Laboratory data

composition	reflectance (lab-measured) [%]
AgCN (at 94000 nm, residual-ray band)	48.8
NiS (at 589.3 nm)	54
CoAsS (Pca21, at 640 nm, cobaltite)	54.8
Au (film, at 10000 nm, evaporated film)	98.4
NiTe2 (P-3m1, at 400 nm, melonite, R1 of bireflectance pair, polished section)	52.9
MgV2O4 (Fd-3m, at 470 nm, magnesiocoulsonite, spinel, natural mineral)	14
MnOOH (at 550 nm, manganite (γ), greatest principal value)	21.4
Co (film, at 633 nm, sputtered)	66
FeS2 (pyrite, green light)	54
SiO2 ((001) face, at 589 nm, quartz)	4.58
Al (film, at 1500 nm, freshly evaporated mirror coating, normal incidence)	97.4
ZnS (F-43m, at 700 nm, sphalerite)	16
Pb5Sb4S11 (P21/c, at 400 nm, boulangerite, R1, polarised)	41.2
PbCu4FeBiS6 (at 589 nm, miharaite, R2 of anisotropic section)	32.6
MnO(OH) (at 600 nm, manganite, maximum)	21
Au0.831Ag0.169 (at 541 nm, 900 fine)	77.9
Ta (at 1000 nm, approximate)	78
Bi2S3 (at 700 nm, bismuthinite, maximum)	45
CuBiS2 (Pnma, at 640 nm, emplectite, R1, lower polarised reflectance)	38.1
Ag2S (P21/c, at 640 nm, acanthite)	28.2
Bi2S3 (Pnma, bismuthinite, red light, greatest principal value)	49.18
Zn (at 12030 nm, cast)	98.3
Cs (at 680 nm)	66.1
Mo (at 1000 nm, band 0.9-1.1 um, 298 K)	58.2
HgTe (F-43m, at 700 nm, coloradoite)	34.2
Al (film, at 220 nm, fresh vacuum-evaporated surface)	91.5
SnO2 (P42/mnm, at 700 nm, cassiterite, maximum)	12
HgS (at 400 nm, cinnabar, R1, lower of two polarisations)	36.3
PbS (at 1900 nm)	39
ZnO (zincite, white light, natural mineral, mean value)	11.2
C (at 546 nm, graphite, approximate, in air, maximum over crystal orientations)	18
Ta (at 579 nm)	43.8